Task: give the experimental result for LiNbO3 (MgO source, for Mg).
Answer: activation energy of diffusion 1.4 eV

Task: give the experimental result for LiTaO3 (effective, proton exchange in pyrophosphoric acid, for H, along c).
Answer: activation energy of diffusion 2.25 eV

Task: give the experimental result for InAs (for Sn).
Answer: activation energy of diffusion 1.17 eV

Q: What activation energy of diffusion has been measured for Si (intrinsic, for P, 1423 to 1623 K)?
A: 3.3 eV.

Task: give the experimental result for GaAs (n-type Si-doped, deuterium used as tracer, for H).
Answer: activation energy of diffusion 1.38 eV

Task: give the experimental result for AgI (α, for Li).
Answer: activation energy of diffusion 0.1982 eV

Q: What activation energy of diffusion has been measured for Si (interstitial Mn, combined fit to two data sets, for Mn, 287 to 1473 K)?
A: 0.71 eV.

Task: give the experimental result for Si (for Ga).
Answer: activation energy of diffusion 3.81 eV

Task: give the experimental result for NaCl (for Rb, 873 to 1019 K).
Answer: activation energy of diffusion 1.98 eV

Task: give the experimental result for Pt (mono-vacancy contribution, from analysis of several experimental data sets, for Pt).
Answer: activation energy of diffusion 2.67 eV

Q: What activation energy of diffusion has been measured for Si (for Sn)?
A: 5.39 eV.

Q: What activation energy of diffusion has been measured for Si (substitutional diffusion, intrinsic, for B)?
A: 3.46 eV.

Task: give the experimental result for HfO2 (ceramic, monoclinic, for O).
Answer: activation energy of diffusion 0.48 eV

Task: give the experimental result for Si (mean of several measurements, above about 800 C, for P).
Answer: activation energy of diffusion 3.33 eV

Task: give the experimental result for GaAs (for Si).
Answer: activation energy of diffusion 2.45 eV

Q: What activation energy of diffusion has been measured for Pd (self-diffusion, for Pd)?
A: 2.758 eV.

Task: give the experimental result for GaAs (neutral-vacancy component, for S).
Answer: activation energy of diffusion 2.6 eV

Q: What activation energy of diffusion has been measured for Ta (bcc, self-diffusion, for Ta)?
A: 4 eV.

Task: give the experimental result for Si (singly negative vacancy component, for As).
Answer: activation energy of diffusion 4.05 eV

Q: What activation energy of diffusion has been measured for Nb2O5 (α, at 1 atm O2, for O, 1123 to 1473 K)?
A: 2.14 eV.

Task: give the experimental result for Ti (α, commercially pure Ti, for H, 973 to 1173 K).
Answer: activation energy of diffusion 0.61577 eV

Task: give the experimental result for Mg (for Mg).
Answer: activation energy of diffusion 1.3877 eV

Task: give the experimental result for In0.18Ga0.82As (for Zn).
Answer: activation energy of diffusion 1.7 eV

Q: What activation energy of diffusion has been measured for Si (concentration dependence not taken into account, for In, 1378 to 1633 K)?
A: 3.9 eV.

Q: What activation energy of diffusion has been measured for Fe (alpha, low-temperature process, first term of two-exponential fit, for C)?
A: 0.85861 eV.

Q: What activation energy of diffusion has been measured for Nb (bcc, for Nb)?
A: 3.96 eV.

Task: give the experimental result for Si (intrinsic, neutral-vacancy term, for Ga).
Answer: activation energy of diffusion 3.39 eV

Q: What activation energy of diffusion has been measured for Si (low dopant concentration, for S, 1323 to 1623 K)?
A: 2.2 eV.

Q: What activation energy of diffusion has been measured for AgCl (single vacancy component, for Cl, 580 to 706 K)?
A: 1.57 eV.

Task: give the experimental result for Al (for Cu).
Answer: activation energy of diffusion 1.49 eV

Task: give the experimental result for U (for H).
Answer: activation energy of diffusion 0.5015 eV

Q: What activation energy of diffusion has been measured for Ni (long-range He diffusion, possibly dissociative mechanism, for He)?
A: 0.81 eV.